composition	cohesive energy (experimental) [kJ/mol]
Sm (standard enthalpy of atomisation)	206.7
Pb (Fm-3m, fcc, standard enthalpy of atomisation)	195.8
Cs (sublimation enthalpy at 25 C, 298 K)	78
Nb (heat of sublimation at 25 C, 298 K)	722.2
Na (standard atomization enthalpy)	108.7
Rh (standard enthalpy of atomization)	556
Be (standard enthalpy of atomisation from standard state, not 0 K)	324.3
W (atomisation enthalpy)	849
Pd (standard enthalpy of atomization at 298 K, 298 K)	377
Fe (enthalpy of atomization at 298.15 K, 298.15 K)	416.3
Nb (atomisation enthalpy at 298 K from standard-state element, 298 K)	733
V (atomization enthalpy at 25 C, 298 K)	514.2
S (atomization enthalpy at 25 C, 298 K)	277.2
Tc (enthalpy of atomization)	648
Se (atomisation enthalpy at 298 K from standard-state element, 298 K)	227.2
Cu (heat of sublimation at 25 C, 298 K)	341.2
MgO (standard enthalpy of atomization)	998.5
Zn (enthalpy of atomisation at 298 K, not 0 K, 298 K)	130.4
InAs (F-43m, zincblende, atomization enthalpy from thermochemical data, 298 K)	600
Pb (enthalpy of atomisation at 298.15 K, 298.15 K)	195
Na (enthalpy of sublimation)	107.5
Hf (enthalpy of atomisation at 298 K, from standard state, 298 K)	619
As (0 K)	302
Hf (0 K)	619
Re (P63/mmc, hcp, enthalpy of atomisation)	774.9
Sn (standard enthalpy of atomisation at 298.15 K, 298 K)	301.2
K (Im-3m, bcc, heat of atomization at 298 K, 298 K)	90
Mg (hcp, standard enthalpy of atomisation, 298 K)	146
As (atomisation enthalpy)	302
Al (standard enthalpy of atomisation from the element's standard state, not 0 K energy)	330
P (standard enthalpy of atomization at 298 K, 298 K)	315
Zn (enthalpy of sublimation at 25 C, 298 K)	129.3